Laboratory data

According to lab measurements, TiN (Fm-3m, NaCl type, load 0.1 kgf) has a Knoop hardness of 1770 kgf/mm².

According to lab measurements, Al2O3 (sapphire, random orientation, 1000 g load) has a Knoop hardness of 1370 kgf/mm².

In the laboratory, TiN (100 g load, approximate) shows a Knoop hardness of 1800 kgf/mm².

In the laboratory, Mo2C ((0001) face, hexagonal, load-independent value, 400-1000 g loads, 298 K) shows a Knoop hardness of 1360 kgf/mm².